formula, source, saturation magnetisation [T]
"CrO2 (film, 1.3 um film, near 0 K, 0 K)", lab-measured, 0.82
"Ba2Mn2Fe12O22 (Y-type, 298 K)", lab-measured, 0.21
Co75.3Fe4.7Si4B16 (amorphous), lab-measured, 1.1
"SrFe12O19 (powder, sol-gel powder, ~100 nm crystallites, high-field part extrapolated to zero field, 298 K)", lab-measured, 0.36
"Fe2O3 (hematite (α), synthetic, weak moment from spin canting, 297 K)", lab-measured, 0.0026
Fe3O4, lab-measured, 0.59
"YFeO3 (orthoferrite, weak net moment of canted antiferromagnet)", lab-measured, 0.011
"SrFe12O19 (M-type hexaferrite, 298 K)", lab-measured, 0.48
"Ba2Co2Fe12O22 (ferroxplana, 298 K)", lab-measured, 0.23
"LuFeO3 (orthoferrite (perovskite), weak net moment of canted antiferromagnet, 298 K)", lab-measured, 0.012
"Fe82Mn2B16 (amorphous, spontaneous polarisation, metallic glass, 298 K)", lab-measured, 1.3
"Fe3O4 (Fd-3m, inverse spinel, from measured moment per gram and density, 298 K)", lab-measured, 0.6
"Fe7S8 (monoclinic pyrrhotite, approximate; reported values vary)", lab-measured, 0.1
"Co0.7Zn0.3Fe2O4 (polycrystal, 293 K)", lab-measured, 0.64
DyFeO3, lab-measured, 0.013
"BaNi2Al1.46Fe14.14O27 (P63/mmc, W-type hexaferrite)", lab-measured, 0.24
"Co0.768Cr0.232 (film, electron-beam evaporated, 21.0 wt% Cr, 2.05 um thick)", lab-measured, 0.34
EuB6 (low temperature), lab-measured, 1.1
"Mg0.795Mn0.382Fe1.825O4 (ceramic, 8% porosity, 77 K)", lab-measured, 0.31
"HoFeO3 (weak ferromagnetism of canted antiferromagnet, along easy axis, along c, 298 K)", lab-measured, 0.0091
"(CuO)22.5(ZnO)27.5(Fe2O3)50 (ceramic, saturation flux density)", lab-measured, 0.2
"Cu2MnAl (low temperature, T to 0 K)", lab-measured, 0.91
BaFe12O19 (298 K), lab-measured, 0.48
Ba2Zn2Fe12O22 (hexaferrite), lab-measured, 0.28
Mn1.4Fe1.6O4 (88 K), lab-measured, 0.53
Fe40Co40B20 (amorphous), lab-measured, 1.5
"Ni0.36Zn0.64Fe2O4 (ceramic, saturation induction, sintered density 4.9 g/cm3)", lab-measured, 0.36
"Co (hcp, 0 K)", lab-measured, 1.8
"Fe (Im-3m, film, bcc, typical, obliquely evaporated recording film)", lab-measured, 2
"Sr2FeMoO6 (P4/mmm, double perovskite, not the low-temperature value)", lab-measured, 0.25
"BaFe12O19 (film, magnetoplumbite, field perpendicular to film, sputtered at 390 W, 570 C substrate, along c)", lab-measured, 0.49
"Bi0.2Ca2.8Fe3.35V1.4Sc0.25O12 (garnet, 293 K)", lab-measured, 0.023